- Cu0.7561Au0.2439 (273 K): resistivity (measured) 11.07 μΩ cm
- Bi (in the basal plane, 273 K): resistivity (measured) 99.1 μΩ cm
- Ta0.904Mo0.096 (polycrystal, powder metallurgy wire, annealed at 2600 C): resistivity (measured) 20 μΩ cm
- Na (Im-3m, bcc, electrical conductivity, 300 K): resistivity (measured) 4.74 μΩ cm
- Os (273 K): resistivity (measured) 8.47 μΩ cm
- SN (conductivity, polymeric (SN)x, fibrous crystal, along b, 77 K): resistivity (measured) 33 μΩ cm
- NbC0.76 (cubic, 298 K): resistivity (measured) 140 μΩ cm
- Cr7C3 (trigonal, 298 K): resistivity (measured) 84 μΩ cm
- Ti (P63/mmc, hcp, 298 K): resistivity (measured) 40 μΩ cm
- W (bulk metal, 273 K): resistivity (measured) 4.89 μΩ cm
- YBa2Cu3O6.95 (film, c-oriented on MgO, oxygen content inferred from c, in the basal plane, 300 K): resistivity (measured) 250 μΩ cm
- Ga (along a, 293 K): resistivity (measured) 17.4 μΩ cm